[measured] CaRuO3 (ceramic, orthorhombic distorted perovskite, from T^3 term, 3-10 K, calorimetric): Debye temperature = 370 K
[measured] KBr (best fit of Debye curve to heat capacity over the range, calorimetric, 79 to 417 K): Debye temperature = 177 K
[measured] Tl: Debye temperature = 88 K
[measured] Na (fitted where Cv is about half the Dulong-Petit value, calorimetric): Debye temperature = 150 K